Values from experiment

Q: What unit cell has been measured for GeTe (γ, GeSe type, Te-rich, above 50.4 at.% Te, 298 K)?
A: a = 4.36 Å, b = 4.15 Å, c = 11.76 Å.

Task: give the experimental result for CsNdSiS4 (orthorhombic).
Answer: unit cell a = 6.418 Å, b = 6.713 Å, c = 17.742 Å

Task: give the experimental result for Fe3P (tetragonal).
Answer: unit cell a = 9.108 Å

Q: What unit cell has been measured for Yb2SiO5 (monoclinic, unique axis c setting)?
A: a = 14.36 Å, b = 10.32 Å, c = 6.71 Å.

Q: What unit cell has been measured for Lu2Se3 (powder, pseudo-cubic subcell)?
A: a = 5.62 Å.

Q: What unit cell has been measured for GaSe (P63/mmc, β (GaS type), β assignment uncertain)?
A: a = 3.742 Å.

Q: What unit cell has been measured for Fe2.1Mn0.9Al (Fm-3m, polycrystal, L2_1, nominal composition)?
A: a = 5.816 Å.

Task: give the experimental result for Mn5C2 (Mn5C2 type).
Answer: unit cell b = 4.578 Å